Values from experiment

Q: What Curie temperature has been measured for BaZn0.97Fe6.03O11 (Y-type hexaferrite)?
A: 102.5 °C.

Task: give the experimental result for Fe3PtN (perovskite).
Answer: Curie temperature 369 °C

Q: What Curie temperature has been measured for (Fe2O3)0.532(MnO)0.293(ZnO)0.175 (ceramic, formula converted from weight percent oxides)?
A: 180 °C.

Task: give the experimental result for Mn1.34Ga0.46Ge1.20 (P4/nmm, film, MnAlGe type).
Answer: Curie temperature 120 °C

Q: What Curie temperature has been measured for CoZn?
A: 125 °C.

Q: What Curie temperature has been measured for GdFe2 (polycrystal)?
A: 525 °C.

Q: What Curie temperature has been measured for La0.06Lu0.39Y1.52Pb0.01Ca1.02Ge1.02Fe3.97Pt0.01O12 (film, garnet, ferrimagnetic Néel temperature)?
A: 186.4 °C.

Task: give the experimental result for Fe2.4Ti0.6O4 (titanomagnetite).
Answer: Curie temperature 200 °C

Task: give the experimental result for Fe2O3 (γ, extrapolated to zero Al2O3 from Al2O3-stabilised samples).
Answer: Curie temperature 591 °C

Q: What Curie temperature has been measured for Fe0.966Rh0.034?
A: 757 °C.

Task: give the experimental result for Fe0.51Ni0.49 (nominal Fe-50% Ni, taken as weight percent).
Answer: Curie temperature 460 °C

Task: give the experimental result for Fe7Se8.
Answer: Curie temperature 187 °C

Q: What Curie temperature has been measured for Fe0.737Si0.164Al0.099 (9.5 wt% Si, 5.5 wt% Al, Sendust)?
A: 500 °C.

Task: give the experimental result for Pr0.3Tb0.7Fe1.6Mn0.3 (polycrystal, cubic Laves, melt-spun ribbon, annealed at 500 C).
Answer: Curie temperature 328 °C

Task: give the experimental result for Ni0.7841Fe0.1602Mo0.0085Cu0.0221Cr0.0112V0.0138.
Answer: Curie temperature 405 °C

Task: give the experimental result for Co0.7Zn0.3Fe2O4.
Answer: Curie temperature 340 °C

Q: What Curie temperature has been measured for Li0.5Fe1.75Ga0.75O4 (quenched from 900 °C)?
A: 380 °C.

Q: What Curie temperature has been measured for Fe2.9Ti0.1O4?
A: 520 °C.

Task: give the experimental result for MnB.
Answer: Curie temperature 260 °C

Q: What Curie temperature has been measured for Co?
A: 1070 °C.

Task: give the experimental result for Fe0.717Al0.283 (16 wt% Al).
Answer: Curie temperature 450 °C

Q: What Curie temperature has been measured for Fe2.28Ti0.72O4 (titanomagnetite, synthetic TM72)?
A: 60 °C.

Task: give the experimental result for Fe3O4 (magnetite, natural secondary magnetite in suevite, measured in argon, irreversible curve).
Answer: Curie temperature 580 °C

Task: give the experimental result for Ni3Mn (ordered structure).
Answer: Curie temperature 470 °C